Reported measurements

Q: What density has been measured for NiAs3 (Im-3, chloanthite)?
A: 6.5 g/cm³.